Measured properties

## Pt (Fm-3m, fcc)
Measured results
bulk modulus: 277 GPa

## Ag (Fm-3m, fcc, adiabatic, 293 K)
Measured results
bulk modulus: 104 GPa